Values from experiment

## ZnO (bulk, along c)
Measured results
piezoelectric coefficient d33: 9.9 pC/N